Experimental results

Experiment gives CuCl (zinc blende, for Cu-Cl) a bond length of 2.36 Å.
Experiments find that ZrO2 (P21/c, baddeleyite, average Zr-O distance, for Zr-O) has a bond length of 2.16 Å.
Experiment gives MgSe (for Mg-Se) a bond length of 2.73 Å.
Experiment gives TiS (P63/mmc, NiAs type, for Ti-S) a bond length of 2.484 Å.
Experiment gives Na2U2O7 (R-3m, for Na-O) a bond length of 2.51 Å.
Experiment gives H2Ta6Cl18(H2O)6 (terminal Cl, for Ta-Cl) a bond length of 2.51 Å.
Experiment gives TiO2 (P42/mnm, rutile, for Ti-O) a bond length of 1.945 Å.
Experiment gives MnPS3 (one of three inequivalent bond pairs in MS6 octahedron, for Mn-S) a bond length of 2.625 Å.
Experiment gives MnCaSi2O6 (bustamite, Mn(2) site, shortest in octahedron, for Mn-O) a bond length of 2.154 Å.
Experiment gives CaAl4O7 (C2/c, shortest, for Ca-O) a bond length of 2.332 Å.
Experiments find that ReCl3 (within Re3Cl9 cluster, for Re-Re) has a bond length of 2.49 Å.
Experiments find that Sb2S2O (P-1, kermesite, shortest of several Sb-O distances, for Sb-O) has a bond length of 1.99 Å.
Experiment gives Cs3Mo2Br9 (for Mo-Mo) a bond length of 2.78 Å.
Experiment gives V2O5 (orthorhombic, shortest V-O bond (V-O1), for V-O) a bond length of 1.58 Å.
Experiment gives Ba3Al3P5 (R-3c, Ba1-P2 bond, middle of three, for Ba-P) a bond length of 3.199 Å.
Experiment gives B (R-3m, β-rhombohedral, mean within B84 unit, for B-B) a bond length of 1.83 Å.
Experiments find that YAlGe (Cmcm, for Al-Ge) has a bond length of 2.72 Å.
Experiments find that ZnS (F-43m, zincblende, from the lattice constant, for Zn-S) has a bond length of 2.3409 Å.
Experiments find that H2O (ice, heavy-atom distance across hydrogen bond, for O-O) has a bond length of 2.76 Å.
Experiment gives Be (P63/mmc, hcp, for Be-Be, 298 K) a bond length of 2.24 Å.
Experiment gives ScN (Fm-3m, NaCl type (B1), for Sc-N) a bond length of 2.25 Å.
Experiments find that YPO4 (I41/amd, zircon, shorter of two R-O distances, for Y-O) has a bond length of 2.313 Å.
Experiments find that Cu12As4S13 (binnite, Cu(1) site, four bonds, for Cu-S) has a bond length of 2.34 Å.
Experiment gives Ba0.99Eu0.01Sc2Si3O10 (P21/m, powder, BaGd2Si3O10 type, average over ScO6 octahedron, for Sc-O, 295 K) a bond length of 2.16 Å.